{"formula": "Al2O3 (α, VUV absorption edge, 298 K)", "source": "experimental", "optical gap [eV]": 8.8}
{"formula": "Mg2Sn (approximate optical threshold, optical absorption, 298 K)", "source": "experimental", "optical gap [eV]": 0.24}
{"formula": "AlN (film, direct allowed, extrapolation of squared absorption coefficient, RF magnetron sputtered, optical absorption, 298 K)", "source": "experimental", "optical gap [eV]": 6.1}
{"formula": "ZnSe (film, 351 nm thick, sputtered at 120 W, ellipsometry)", "source": "experimental", "optical gap [eV]": 2.64}
{"formula": "CuTe2Cl (spectral reflectance, 298 K)", "source": "experimental", "optical gap [eV]": 1.2}
{"formula": "TiO2 (rutile, indirect transitions)", "source": "experimental", "optical gap [eV]": 2.9}
{"formula": "NiO (charge-transfer gap, approximate)", "source": "experimental", "optical gap [eV]": 4.0}
{"formula": "Ga2O3 (amorphous, film, optical transmission)", "source": "experimental", "optical gap [eV]": 4.4}